Measured properties

## SiO2 (amorphous, 1000 K)
Lab-measured results
thermal conductivity: 2.6 W/(m K)